Reported measurements

[experimental] NaSi4O8(OH)(H2O)4 (I41/amd, powder, RUB-18): unit cell = a = 7.328 Å, c = 44.319 Å
[experimental] Cu2S (P63/mmc, β, hexagonal, high-temperature phase, 376.5-708 K): unit cell = a = 3.961 Å, c = 6.722 Å
[experimental] Ba3Mn6Se(GeSe4)4(H2O)30 (rhombohedral, 203 K): unit cell = c = 25.119 Å
[experimental] KInF4: unit cell = a = 7.93 Å, b = 7.76 Å, c = 12.57 Å
[experimental] Li0.5In0.5Rh2O4 (Fd-3m, spinel): unit cell = a = 8.605 Å
[experimental] Cu2CdGeS4 (orthorhombic): unit cell = b = 6.555 Å
[experimental] Fe(PO3)3 (P63cm, powder, E-form (cyclononaphosphate)): unit cell = a = 11.11 Å, c = 9.54 Å
[experimental] La (β (fcc)): unit cell = a = 5.305 Å
[experimental] ZrSe2: unit cell = c = 6.132 Å
[experimental] CsPbCl3 (Pm-3m, cubic): unit cell = a = 5.605 Å
[experimental] BaBiO3 (Fm-3m, powder, cubic double perovskite, 873 K): unit cell = a = 8.768 Å
[experimental] Bi0.5Sb1.5Te3 (R-3m, powder, rhombohedral, ball-milled at 500 rpm): unit cell = a = 4.295 Å, c = 30.477 Å
[experimental] Sn1.15S (film, herzenbergite, orthorhombic, Pbnm setting; film heated at 250 C, Sn/S by EDX): unit cell = a = 4.324 Å, b = 11.231 Å, c = 3.984 Å
[experimental] TlNdTe2 (R-3m, α-NaFeO2 type): unit cell = a = 4.56 Å, c = 24.22 Å
[experimental] Tl2Ba2CaCu2O8 (Tl-2212, tetragonal): unit cell = a = 3.855 Å
[experimental] Ca3SiO5 (triclinic): unit cell = a = 14.08 Å, b = 14.21 Å, c = 25.1 Å
[experimental] MgGa2O4 (Fd-3m, spinel): unit cell = a = 8.278 Å
[experimental] UB2 (hexagonal): unit cell = a = 3.129 Å, c = 3.989 Å
[experimental] ErBO3 (P63/mmc, hexagonal): unit cell = a = 3.767 Å, c = 8.807 Å
[experimental] La0.8Sr0.2CoO3 (R-3c, polycrystal, rhombohedral perovskite, 298 K): unit cell = a = 5.44 Å
[experimental] O2 (γ, 50 K): unit cell = a = 6.83 Å
[experimental] CuH2SiO4 (R-3, dioptase (phenacite type), 298 K): unit cell = a = 14.61 Å, c = 7.8 Å
[experimental] (NH4)2LiBi(NO2)6: unit cell = a = 10.63 Å
[experimental] SrB6 (cubic): unit cell = a = 4.198 Å